Ba3Ge2O4Te3 has a band gap of around 2.08 eV.

La3Ge2S8I is known to have a band gap of around 3.1 eV.